Measured properties

LiTaO3 (at 750 nm, in the basal plane) by measurement -> refractive index 2.159
MgO (at 8000 nm) by measurement -> refractive index 1.482
LiTaO3 (at 800 nm, in the basal plane, 293 K) by measurement -> refractive index 2.1531
Al2O3 (R-3c, corundum, gem ruby or sapphire) by measurement -> refractive index 1.76
Te (at 10000 nm, in the basal plane, 298 K) by measurement -> refractive index 4.796
Rb2Cd(SO4)2(H2O)6 (at 656 nm, middle principal value) by measurement -> refractive index 1.4824
MnTiO3 (at 589 nm, pyrophanite, in the basal plane) by measurement -> refractive index 2.48
Ca2BaSi3O9 (at 486.1 nm, in the basal plane) by measurement -> refractive index 1.69
S (amorphous, at 589 nm) by measurement -> refractive index 2.02
CsEr(SO4)2(H2O)4 (P21/c, at 665 nm, greatest principal value) by measurement -> refractive index 1.556
KNbO3 (long-wavelength electronic limit n_inf, extrapolated, middle principal value) by measurement -> refractive index 2.199
KFe3(SO4)2(OH)6 (at 589 nm, jarosite, in the basal plane, 298 K) by measurement -> refractive index 1.82
Ge (rounded) by measurement -> refractive index 4
Ca(OH)2 (at 589 nm, portlandite, in the basal plane) by measurement -> refractive index 1.574
Cs2(UO2)Cl4 (at 589 nm, least principal value) by measurement -> refractive index 1.614
CaCO3 (at 500 nm, aragonite, least principal value) by measurement -> refractive index 1.53
NH4SCN (P21/c, at 589 nm, middle principal value) by measurement -> refractive index 1.684
NaCl (transparent range, rounded) by measurement -> refractive index 1.5
Be3Al2Si6O18 (at 589 nm, beryl, yellow variety, average, along c) by measurement -> refractive index 1.57
MgAlBO4 (at 589 nm, sinhalite, greatest principal value) by measurement -> refractive index 1.705
MnF2 (IV (orthorhombic high-pressure form), greatest principal value) by measurement -> refractive index 1.492
GaSe (at 10600 nm, along c, 293 K) by measurement -> refractive index 2.44
CaSiO3 (at 589 nm, parawollastonite (wollastonite-2M), middle principal value) by measurement -> refractive index 1.63
Al2O3 (R-3c, at 1060 nm, sapphire) by measurement -> refractive index 1.755
KAlSi3O8 (at 589 nm, microcline, mean refractive index) by measurement -> refractive index 1.52
CaMn2O4 (Pbcm, at 589 nm, marokite, approximate value, middle principal value) by measurement -> refractive index 2.42
Ba(UO2)2(PO4)2(H2O)10 (at 589 nm, uranocircite II, greatest principal value) by measurement -> refractive index 1.588
NaAl3(PO4)2(OH)4 (at 589 nm, brazilianite, greatest principal value) by measurement -> refractive index 1.62
AlCl3(H2O)6 (at 589 nm, single value) by measurement -> refractive index 1.56
InSb (at 10600 nm) by measurement -> refractive index 3.95
SiO2 (amorphous, at 1470 nm, 1101 K) by measurement -> refractive index 1.4544
Ca(IO3)2(H2O) (at 589 nm, brüggenite, least principal value) by measurement -> refractive index 1.773